Experimental results

[experimental] UO2F2 (R-3m, computed from X-ray data): density = 6.37 g/cm³